composition	magnetic order (lab-measured)
Pb(Fe0.6667W0.3333)O3 (perovskite, G-type)	antiferromagnetic
LaFeO3 (orthorhombic perovskite, G-type)	antiferromagnetic
(Gd0.125Co0.875)0.847Mo0.153 (amorphous)	ferrimagnetic
FePt	ferromagnetic
V2O3 (low-temperature insulating phase)	antiferromagnetic
YbFe2 (polycrystal, cubic)	ferrimagnetic
Pt0.3Fe0.7	ferromagnetic
Ni3Pt	ferromagnetic